Measured properties

Mg2SiO4 (Pnma, forsterite (olivine type), X-ray density, 298 K) by measurement -> density 3.2136 g/cm³
Sb (R-3m, rhombohedral) by measurement -> density 6.68 g/cm³
W by measurement -> density 19.414 g/cm³
MgCl2(H2O)6 (bischofite, given as specific gravity) by measurement -> density 1.56 g/cm³
Na2HAsO4(H2O)7 (printed as specific gravity) by measurement -> density 1.8825 g/cm³
CsLu4F13 by measurement -> density 5.8 g/cm³
CsMnO4 (orthorhombic) by measurement -> density 3.579 g/cm³
Zn3(AsO4)2(H2O)8 (koettigite, monoclinic, 288 K) by measurement -> density 3.309 g/cm³
Ga2O3 (β) by measurement -> density 5.96 g/cm³
LiAlSi2O6 (C2/c, spodumene, approximate average specific gravity of gem material) by measurement -> density 3.18 g/cm³
Al2O3 (R-3c, corundum, ruby, lightly Cr-doped) by measurement -> density 3.98 g/cm³
SiO2 (amorphous, fused silica, 298 K) by measurement -> density 2.19 g/cm³
Mn3Al2(SiO4)3 (spessartine) by measurement -> density 4.15 g/cm³
NaBr (Fm-3m, rock salt, X-ray density, 300 K) by measurement -> density 3.202 g/cm³
RbO2 (tetragonal) by measurement -> density 3.05 g/cm³
Al2O3 (R-3c, ceramic, corundum, hot-pressed, 99.7% Al2O3) by measurement -> density 4 g/cm³
CaSO4 (β-CaSO4 III (soluble anhydrite)) by measurement -> density 2.48 g/cm³
Cr4B by measurement -> density 6.24 g/cm³
AlN (P63mc, wurtzite, theoretical density) by measurement -> density 3.26 g/cm³
Ag (whisker) by measurement -> density 10.39 g/cm³
Ca3(PO4)2 (R3c, ceramic, β (whitlockite), sintered, >99.7%) by measurement -> density 3.07 g/cm³
H2SnCl6(H2O)6 (288 to 298 K) by measurement -> density 1.93 g/cm³
Lu (hex) by measurement -> density 9.84 g/cm³
CaCO3 (powder, calcite, sorbent powder, about 96% pure) by measurement -> density 2.71 g/cm³